Measured properties

- FeSi (P213, B20): unit cell (measured) a = 4.52 Å
- (SnSe)1.05MoSe2 (film, misfit layer compound, SnSe subsystem of misfit compound): unit cell (measured) a = 6.08 Å
- Na6(AlSiO4)6 (P-43n, powder, sodalite, dehydrated form): unit cell (measured) a = 9.12 Å
- CdGeAs2: unit cell (measured) a = 5.95 Å
- KAlP2O7 (monoclinic): unit cell (measured) b = 9.65 Å
- Cu2FeSnS4 (tetragonal): unit cell (measured) a = 5.45 Å, c = 10.76 Å
- NiTiO3 (R-3, E2_2): unit cell (measured) a = 5.05 Å, c = 13.85 Å
- (N2S2SeCl)(AlCl4) (P21/n setting): unit cell (measured) a = 9.24 Å, b = 10.69 Å, c = 11.33 Å